Task: give the experimental result for PbS (298 K).
Answer: heat capacity 49.191 J/(mol K)